Measured properties

Researchers measured Ag8SiS6 (theoretical density from lattice parameters) and found that its density is 6.21 g/cm³.